Measured properties

| compound | linear thermal expansion coefficient [10⁻⁶/K], measured |
|---|---|
| HfO2 (523 to 1573 K) | 5.8 |
| Fe2B (approximate, up to about 700 C) | 8 |